Experimental results

Experiment gives LiH (Fm-3m, rock-salt, 7LiH isotopic composition, 298 K) a unit cell of a = 4.083 Å. Experiment gives MoB2 (P6/mmm, AlB2 (C32) type, boron-deficient, near 70 at.% B) a unit cell of a = 3.05 Å. Experiment gives AuSn (δ) a unit cell of a = 4.323 Å, c = 5.517 Å. Experiment gives La2CuO4 (orthorhombic, distorted K2NiF4 type, 298 K) a unit cell of a = 5.35 Å, b = 5.4 Å, c = 13.14 Å. Experiments find that SmCo1.33Sn4.33 (PrRh1.33Sn4.33 type) has a unit cell of a = 9.524 Å. Experiment gives La0.85Sr0.15FeO3 (powder) a unit cell of a = 5.542 Å, b = 7.841 Å, c = 5.543 Å. Experiment gives CuInS2 (I-42d, chalcopyrite, 300 K) a unit cell of a = 5.545 Å, c = 11.08 Å. Experiments find that PdTe2 (P-3m1, CdI2 type, 847 K) has a unit cell of a = 4.063 Å, c = 5.23 Å. Experiment gives ZnS (P63mc, wurtzite 2H) a unit cell of a = 3.81 Å, c = 6.24 Å. Experiment gives Na2MgFeF7 (orthorhombic weberite type, 298 K) a unit cell of a = 7.25 Å, b = 10.26 Å, c = 7.49 Å. Experiment gives CsV2O5 (monoclinic) a unit cell of a = 7.021 Å, b = 9.898 Å, c = 7.783 Å. Experiment gives NaAlH4 (I41/a, scheelite type) a unit cell of a = 5.024 Å, c = 11.353 Å.